Laboratory data

| compound | defect level below the conduction band [eV], experimental |
|---|---|
| Si (acceptor, 0/-, enthalpy, for vacancy-oxygen pair (A-centre), 80 to 108 K) | 0.16 |
| Si (for Ir) | 0.39 |
| C (diamond, donor, ion-implanted at very low dose, conduction activation energy, for P) | 0.62 |
| Ge (double acceptor, doubly charged A2-, for Co) | 0.3 |
| Si (acceptor, Au0/Au-, for Au) | 0.54 |
| Si (donor, for SiO4 oxygen thermal donor complex) | 0.16 |
| InSb (deep donor level, thermal ionisation energy, for Cr) | 0.074 |
| GaP (isoelectronic electron trap, for Zn-O pair) | 0.3 |
| AgBr (donor E', thermal activation energy, chalcogenide ion presumed on halide site, for S) | 0.085 |
| CaAl4O7 (3+ ground state, optical photoionization threshold, for Tb) | 4.8 |
| Ge (acceptor, for Au) | 0.04 |
| KBr (donor, thermal dissociation energy W from exp(-W/2kT), additively coloured crystal, for F centre) | 1.7 |